Measured properties

Co2P2O7 (P21/c, α, mean over five-coordinated metal site, for Co-O, 298 K) | measured | bond length 2 Å
Ca4.5Si6O16(OH)(H2O)5 (normal 11 A tobermorite, MDO2 polytype, average over Ca-O polyhedra, refined structure, for Ca-O) | measured | bond length 2.5 Å
K3Ta3B2O12 (P-62m, for B-O) | measured | bond length 1.4 Å
FeOCl (Pmmn, FeOCl type, for Fe-Cl) | measured | bond length 2.4 Å